Q: What heat capacity has been measured for PbBr2 (Pnma, 298 K)?
A: 79.6 J/(mol K).

Task: give the experimental result for SiO2 (amorphous, fused silica).
Answer: heat capacity 42.6 J/(mol K)

Q: What heat capacity has been measured for Ta (293 K)?
A: 25.7 J/(mol K).

Task: give the experimental result for Pt.
Answer: heat capacity 26.1 J/(mol K)

Q: What heat capacity has been measured for C (graphite, 300 K)?
A: 8.53 J/(mol K).

Q: What heat capacity has been measured for CaSO4 (298 K)?
A: 100 J/(mol K).

Task: give the experimental result for Rh.
Answer: heat capacity 24.99 J/(mol K)

Task: give the experimental result for Ir (fcc, 293 K).
Answer: heat capacity 25.7 J/(mol K)

Task: give the experimental result for NH4NO3 (solid, 298.15 K).
Answer: heat capacity 139.1 J/(mol K)

Task: give the experimental result for MnO2 (298 K).
Answer: heat capacity 54.24 J/(mol K)

Q: What heat capacity has been measured for Na?
A: 28.28 J/(mol K).

Task: give the experimental result for Al (99.992% Al (AA 1199)).
Answer: heat capacity 24.7 J/(mol K)